Measured properties

In the laboratory, SiC (mirror material of density 3.05 g/cm3) shows a thermal conductivity of 185 W/(m K).

In the laboratory, Nb2C (ceramic, pressed and sintered, 400 K) shows a thermal conductivity of 19 W/(m K).

According to lab measurements, Ti (from heat flux at 100 K/cm gradient) has a thermal conductivity of 22 W/(m K).

In the laboratory, TiO2 (ceramic, corrected to zero porosity, 1273 K) shows a thermal conductivity of 3.31 W/(m K).

According to lab measurements, TiC (773 K) has a thermal conductivity of 37 W/(m K).

In the laboratory, Be (hexagonal, 293 K) shows a thermal conductivity of 210 W/(m K).

According to lab measurements, Cu3AsSe4 (298 K) has a thermal conductivity of 1.92 W/(m K).

According to lab measurements, MoSi2 (643 K) has a thermal conductivity of 36.8 W/(m K).

In the laboratory, Cu (90 K) shows a thermal conductivity of 464.8 W/(m K).

In the laboratory, Pu (ε, 773 K) shows a thermal conductivity of 12.1 W/(m K).

In the laboratory, W (commercial purity, 298 K) shows a thermal conductivity of 167 W/(m K).

In the laboratory, Cr2AlC (211 MAX phase, 298 K) shows a thermal conductivity of 15.2 W/(m K).

In the laboratory, Y3Al5O12 (Ia-3d, garnet, 1273 K) shows a thermal conductivity of 3.2 W/(m K).

According to lab measurements, W (1273 K) has a thermal conductivity of 125.5 W/(m K).

According to lab measurements, Zn (173 K) has a thermal conductivity of 114.3 W/(m K).

In the laboratory, Pr shows a thermal conductivity of 12.1 W/(m K).